Values from experiment

In the laboratory, Ba4Mn4Fe2(Si2O7)2(SO4)2O2(OH)2 (zinkgruvanite, triclinic, calculated from X-ray cell) shows a density of 4.42 g/cm³.
In the laboratory, Ca2Al2O5(H2O)8 (hexagonal) shows a density of 1.95 g/cm³.
In the laboratory, Fe(SO4)(OH)(H2O)2 (butlerite) shows a density of 2.55 g/cm³.
According to lab measurements, Na2HAsO4(H2O)7 (given as specific gravity) has a density of 1.871 g/cm³.
In the laboratory, Cs2LiLaCl6 (elpasolite, Ce-doped) shows a density of 3.3 g/cm³.
In the laboratory, Rh2O3 (R-3c, corundum type) shows a density of 8.09 g/cm³.
In the laboratory, NaNO2 (orthorhombic) shows a density of 2.16 g/cm³.
According to lab measurements, Lu3Al5O12 (Ce-doped) has a density of 6.73 g/cm³.
According to lab measurements, RbMnF3 has a density of 4.356 g/cm³.
In the laboratory, Cu5FeS4 (bornite) shows a density of 5.079 g/cm³.
In the laboratory, Li3Sb (α, X-ray density) shows a density of 2.98 g/cm³.
In the laboratory, Ba7Sn3S13 (orthorhombic, calculated from lattice parameters) shows a density of 4.336 g/cm³.
According to lab measurements, LiAlSi2O6 (spodumene) has a density of 3.188 g/cm³.
In the laboratory, Al4SO4(OH)10(H2O)5 (felsöbányaite) shows a density of 2.35 g/cm³.
In the laboratory, Ge (cubic, 298 K) shows a density of 5.33 g/cm³.
According to lab measurements, KMgF3 (Pm-3m, perovskite, 298 K) has a density of 3.151 g/cm³.